BiFeWO6
Energy gap: 2.35 eV

CaBi4Ti4O15
Energy gap: 3.36 eV